Laboratory data

| formula | defect level above the valence band [meV], lab-measured |
|---|---|
| GaAs (film, HL3 hole trap, apparent activation energy, T^2 corrected, for Fe) | 590 |
| GaN (acceptor, Ga site (A-band), for Zn, 4.2 K) | 370 |
| GaN (acceptor, Mg-related A1 state, shallow effective-mass-like, for Mg) | 225 |
| Ge (for Pt) | 40 |
| InAs (acceptor, for Zn) | 10 |
| Ge (acceptor, ground state, for In) | 11.99 |
| Ge (neutral double acceptor, for Zn) | 32.98 |
| GaAs (acceptor, 1S ground state, for Ge) | 40.4 |
| CdTe (acceptor, for Ag) | 108 |
| GaAs (acceptor, on As site, for C) | 26 |
| SiC (4H, acceptor, cubic Si site, for Al) | 201.3 |
| Ge (acceptor, substitutional, at liquid-helium temperature, for In) | 11.7 |
| In0.04Ga0.96N (film, acceptor, thermal activation energy, for Mg) | 141 |
| GaN (acceptor, approximate, for Mg) | 200 |
| Ge (acceptor, ionisation energy, for In) | 11.61 |
| GaAs (acceptor, Ga site, low temperature, for Cd) | 34.7 |
| CuGaSe2 (acceptor on Se site, for P) | 50 |
| Ge (acceptor, neutral, ground state, for In) | 11.61 |
| ZnO (acceptor, Zn site, for Li) | 300 |
| GaN (P63mc, wurtzite, acceptor, Ga site, from luminescence spectral position, for Mg) | 250 |
| ZnS (acceptor, for Cu) | 1250 |
| SiC (shallow boron acceptor, for B) | 300 |
| CuInSe2 (acceptor, In-rich material, for Cu vacancy) | 45 |